When Ni0.488Fe0.512 is measured, the saturation magnetisation is 1.5 T.